Laboratory data

| formula | Néel temperature [K], experimental |
|---|---|
| Cr0.8Al1.2O3 | 50 |
| Er2ZrS5 (powder) | 2.52 |